W ((100) face, molecular gamma-state (precursor), not dissociative chemisorption, for N2) by measurement -> heat of adsorption 43 kJ/mol